Laboratory data

Measurements on KBr (infrared) yield a refractive index of 1.53.
By experiment, one obtains for HgGa2S4 (at 549.5 nm, along c, 298 K) a refractive index of 2.5979.
By experiment, one obtains for CdS (at 3390 nm, hexagonal, point group 6mm, in the basal plane) a refractive index of 2.276.
Measurements on Na2B4O7 (at 589 nm, middle principal value) yield a refractive index of 1.535.
Measurements on Mg1.56Fe0.44SiO4 (Pnma, at 589 nm, olivine, least principal value) yield a refractive index of 1.678.
By experiment, one obtains for Ge a refractive index of 4.
By experiment, one obtains for As2Se3 (at 632 nm, monoclinic, principal index n1, larger of two listed) a refractive index of 3.24.
Measurements on Na2HPO4(H2O)7 (at 589 nm, greatest principal value, 298 K) yield a refractive index of 1.4526.
Measurements on CaI2 (at 589 nm, middle principal value) yield a refractive index of 1.743.
By experiment, one obtains for Pb5(VO4)3Cl (vanadinite, red light, along c) a refractive index of 2.299.
By experiment, one obtains for Co(UO2)2(AsO4)2(H2O)8 (P4/nmm, at 589 nm, meta-kirchheimerite, in the basal plane) a refractive index of 1.644.
Measurements on Al (at 620 nm) yield a refractive index of 1.3.